Experimental results

When Na2Ti2Si2O9 (ramsayite, mineral specific gravity) is measured, the density is 3.43 g/cm³.
Researchers measured SiO2 (amorphous, vitreous silica, after irradiation to 1.71e19 fast neutrons/cm2) and found that its density is 2.2412 g/cm³.
When Zr0.7468Gd0.2532O1.8734 (Fm-3m, fluorite) is measured, the density is 6.651 g/cm³.
When Pu0.965Ga0.035 (δ) is measured, the density is 15.713 g/cm³.
When BaAl3(PO4)2(OH)5(H2O) (R-3m, gorceixite) is measured, the density is 3.323 g/cm³.
Researchers measured Cu2SnS3 (P1, mohite, calculated from cell) and found that its density is 4.75 g/cm³.
When (CdSO4)3(H2O)8 (monoclinic) is measured, the density is 3.08 g/cm³.
When Cu (annealed, 293 K) is measured, the density is 8.96 g/cm³.
When HgS (P3121, cinnabar, specific gravity of mineral) is measured, the density is 8.1 g/cm³.
When Pr2(SO4)3(H2O)5 (289 K) is measured, the density is 3.176 g/cm³.
Researchers measured DyFeO3 (Pnma, X-ray density) and found that its density is 7.816 g/cm³.
When ZnS (293 K) is measured, the density is 4.02 g/cm³.
When C (amorphous, film, diamond-like carbon, sp3 content 50%, 100 V bias) is measured, the density is 2.75 g/cm³.
Researchers measured Mn2GeO4 (Pnma, α, olivine type) and found that its density is 4.79 g/cm³.
When NiAsS (gersdorffite) is measured, the density is 5.82 g/cm³.
Researchers measured K (Im-3m, bcc) and found that its density is 0.86 g/cm³.